When Al2O3(H2O) (298 K) is measured, the standard entropy is 16.83 cal/(mol K).

Researchers measured TiH1.607 (298.15 K) and found that its standard entropy is 7.29 cal/(mol K).

Researchers measured CaO (Fm-3m, NaCl type, 298 K) and found that its standard entropy is 9.5 cal/(mol K).

Researchers measured ZrN (298 K) and found that its standard entropy is 9.23 cal/(mol K).

Researchers measured PbSO4 (anglesite, 298 K) and found that its standard entropy is 35.5 cal/(mol K).

When Ti3O5 (298 K) is measured, the standard entropy is 30.9 cal/(mol K).

Researchers measured BeAl6O10 (298 K) and found that its standard entropy is 42 cal/(mol K).

When VF3 (298 K) is measured, the standard entropy is 23.18 cal/(mol K).

When PbS2O3 is measured, the standard entropy is 35.4 cal/(mol K).

Researchers measured Ca2Al2SiO7 (gehlenite, 298 K) and found that its standard entropy is 52.9 cal/(mol K).

When VO (298.15 K) is measured, the standard entropy is 10.2 cal/(mol K).

Researchers measured MnWO4 (298 K) and found that its standard entropy is 33.6 cal/(mol K).

Researchers measured K2Al2Si6O16 (microcline, 298 K) and found that its standard entropy is 102.2 cal/(mol K).

Researchers measured Tl2Te (298 K) and found that its standard entropy is 41.6 cal/(mol K).

When Mg(OH)2 (brucite, 298 K) is measured, the standard entropy is 15.09 cal/(mol K).

Researchers measured PbO (red, II) and found that its standard entropy is 16.2 cal/(mol K).

When UN (298 K) is measured, the standard entropy is 14.97 cal/(mol K).

Researchers measured SiO2 (β, low-temperature form, labelled β in source, 298 K) and found that its standard entropy is 10.06 cal/(mol K).

When SiO2 (α-cristobalite, 298.15 K) is measured, the standard entropy is 10.38 cal/(mol K).

When W (298 K) is measured, the standard entropy is 7.8 cal/(mol K).

When WCl6 (298 K) is measured, the standard entropy is 57 cal/(mol K).

When Hg2I2 (298 K) is measured, the standard entropy is 55.8 cal/(mol K).

Researchers measured Ca3(PO4)2 (β (low-temperature form), 298 K) and found that its standard entropy is 56.4 cal/(mol K).

Researchers measured BaO2 (298 K) and found that its standard entropy is 22.25 cal/(mol K).

Researchers measured Cr (298 K) and found that its standard entropy is 5.65 cal/(mol K).

Researchers measured Sn (β, 298 K) and found that its standard entropy is 12.3 cal/(mol K).

Researchers measured CaSO4 (soluble β, 298 K) and found that its standard entropy is 25.9 cal/(mol K).

Researchers measured ThN (298 K) and found that its standard entropy is 13.4 cal/(mol K).

When Al(NO3)3(H2O)6 (298 K) is measured, the standard entropy is 111.8 cal/(mol K).

When AuSe (β, 298 K) is measured, the standard entropy is 20.7 cal/(mol K).

When HgI2 (red, 298 K) is measured, the standard entropy is 43.3 cal/(mol K).

When GaAs (F-43m, zincblende, 298 K) is measured, the standard entropy is 15 cal/(mol K).